According to lab measurements, In0.7Ga0.3As (300 K) has a band gap of 0.62 eV.
In the laboratory, AgGaSe2 (thermal gap, 300 K) shows a band gap of 1.66 eV.
According to lab measurements, Si (bulk silicon) has a band gap of 1.12 eV.
In the laboratory, C shows a band gap of 5.2 eV.
According to lab measurements, In2O3 (indirect forbidden transition, optical absorption) has a band gap of 2.62 eV.
According to lab measurements, NaI has a band gap of 5.8 eV.
According to lab measurements, K2La2Ti3O10 (powder) has a band gap of 3.58 eV.
In the laboratory, Cu2S (p-type) shows a band gap of 1.2 eV.